Experiments find that Si (interstitial oxygen, normal diffusion, for O) has an activation energy of diffusion of 2.51 eV. Experiments find that Sn (tetragonal, self-diffusion, for Sn) has an activation energy of diffusion of 1.05 eV.